Measured properties

- ZnS (at 12000 nm): refractive index (lab-measured) 2.23
- Si (at 630 nm): refractive index (lab-measured) 3.88
- GaSb (F-43m, sphalerite, far infrared, below TO phonon (static), 298 K): refractive index (lab-measured) 4
- VO(OH)2 (C2/c, at 589 nm, duttonite, least principal value): refractive index (lab-measured) 1.81
- TeO2 (amorphous, film, at 1550 nm, as-deposited, reactively sputtered, O/Te = 2.0): refractive index (lab-measured) 2.08
- Sb2O3 (at 589 nm, senarmontite): refractive index (lab-measured) 2.1
- SrCrO4 (at 589 nm, least principal value): refractive index (lab-measured) 1.92
- Ca9Si6O18(OH)6(H2O)8 (at 589 nm, jennite): refractive index (lab-measured) 1.564
- TiO2 (film, at 450 nm): refractive index (lab-measured) 2.99
- NaVO3 (Pnma, at 589 nm, β, metamunirite, least principal value): refractive index (lab-measured) 1.78
- Al2O3 (R-3c, at 667.8 nm, ruby, ruby, 0.05 wt% Cr, in the basal plane, 295 K): refractive index (lab-measured) 1.7645
- Zn2Cu(AsO4)2 (at 589 nm, stranskiite, least principal value): refractive index (lab-measured) 1.795